Experimental results

compound	unit cell (experimental)
RbMnF4 (5 K)	a = 7.79 Å, b = 7.726 Å, c = 6.005 Å